Laboratory data

[experimental] ZnO (P63mc, wurtzite): zone-centre LO phonon = 72 meV
[experimental] GaP (F-43m, zincblende, 300 K): zone-centre LO phonon = 51 meV
[experimental] NaCl: zone-centre LO phonon = 33 meV
[experimental] AlAs (F-43m, film, zincblende, polycrystalline film, n-type 1e16 cm-3, 300 K): zone-centre LO phonon = 50 meV
[experimental] InAs: zone-centre LO phonon = 30 meV
[experimental] ZnO (P63mc, wurtzite, uppermost LO phonon): zone-centre LO phonon = 72 meV
[experimental] CuI (F-43m, zincblende, 4 K): zone-centre LO phonon = 19 meV
[experimental] KCl: zone-centre LO phonon = 27 meV